Laboratory data

[lab-measured] Y0.3Gd0.9Tm1.8Fe4.25Ga0.75O12 (Ia-3d, film, garnet, 298 K): saturation magnetisation = 0.0157 T
[lab-measured] Ni3Fe (298 K): saturation magnetisation = 1.1 T
[lab-measured] Y3Ga0.9In0.3Fe3.8O12 (Ia-3d, garnet, 293 K): saturation magnetisation = 0.05 T
[lab-measured] Ho3Fe5O12 (Ia-3d, garnet, 298 K): saturation magnetisation = 0.0882 T
[lab-measured] Fe0.764Al0.236 (13 wt% Al): saturation magnetisation = 1.2 T
[lab-measured] Fe2O3 (Fd-3m, γ (spinel)): saturation magnetisation = 0.52 T
[lab-measured] SrRuO3: saturation magnetisation = 0.2 T
[lab-measured] Fe0.513Co0.487 (nominal 50 wt% Co, annealed): saturation magnetisation = 2.45 T
[lab-measured] Ba2Zn2Fe12O22 (hexaferrite): saturation magnetisation = 0.28 T
[lab-measured] Co0.74Cr0.22Nb0.04 (film, 50 nm thick sputtered recording film on Ti seed, Cr possibly segregated): saturation magnetisation = 0.352 T
[lab-measured] CoFe2O4 (298 K): saturation magnetisation = 0.534 T
[lab-measured] Fe (bcc): saturation magnetisation = 2.14 T
[lab-measured] Gd0.56Nb0.44 (amorphous, 4.2 K): saturation magnetisation = 1.05 T
[lab-measured] Tm (P63/mmc, hcp, along c, 4.2 K): saturation magnetisation = 2.79 T
[lab-measured] SrAl0.8Fe11.2O19 (P63/mmc, ceramic, M-type hexagonal ferrite): saturation magnetisation = 0.243 T
[lab-measured] Ni (technically pure, 298 K): saturation magnetisation = 0.6084 T
[lab-measured] Er1.3Gd0.95Tb0.75Fe4.5Al0.5O12 (film): saturation magnetisation = 0.0181 T
[lab-measured] Co75Si15B10 (amorphous, saturation induction): saturation magnetisation = 0.7 T
[lab-measured] Ni50.0Mn28.9Ga21.1 (martensite): saturation magnetisation = 0.562 T
[lab-measured] Dy (low-temperature limit): saturation magnetisation = 3.77 T
[lab-measured] MnBi (pyrrhotite type, 298 K): saturation magnetisation = 0.78 T
[lab-measured] Ca2Bi1V1Fe4O12 (garnet, 298 K): saturation magnetisation = 0.0055 T
[lab-measured] Co0.81Cr0.19 (P63/mmc, film, hcp, sputtered, 982 nm thick, on Si, 298 K): saturation magnetisation = 0.54 T
[lab-measured] BaNi0.5Zn0.5Fe17O27 (W-type hexaferrite, 293 K): saturation magnetisation = 0.452 T